Experimental results

Researchers measured Al2O3 (R-3c, sapphire (α), along c) and found that its Knoop hardness is 1900 kgf/mm². Researchers measured MgO (periclase, 600 g load, perpendicular to cleavage planes) and found that its Knoop hardness is 692 kgf/mm².